{"formula": "Be (polycrystal, cast and extruded, approximate)", "source": "lab-measured", "linear thermal expansion coefficient [10⁻⁶/K]": 12.3}
{"formula": "Ag (mean coefficient, 273 to 373 K)", "source": "lab-measured", "linear thermal expansion coefficient [10⁻⁶/K]": 19.5}
{"formula": "TiN (film)", "source": "lab-measured", "linear thermal expansion coefficient [10⁻⁶/K]": 9.2}
{"formula": "La0.8Sr0.2MnO3 (perovskite, temperature range not clearly stated)", "source": "lab-measured", "linear thermal expansion coefficient [10⁻⁶/K]": 11.8}